- TbScO3 (amorphous, film, thin film on Si): static permittivity (measured) 26
- SrTiO3 (perovskite, approximate, 298 K): static permittivity (measured) 300
- CoO (100 Hz to 100 MHz, 300 K): static permittivity (measured) 12.9
- Ca10(PO4)6F2 (apatite, along c): static permittivity (measured) 7.62
- Mn4Nb2O9 (at microwave frequency): static permittivity (measured) 16
- Mg1.03Nb2O6 (ceramic, microwave frequency): static permittivity (measured) 21
- Ba4Sm6.6667Li8Ti18O54 (ceramic, microwave frequency): static permittivity (measured) 98.8
- Ca4.36Zn0.64Nb2TiO12 (ceramic, at microwave frequency (about 4 GHz)): static permittivity (measured) 43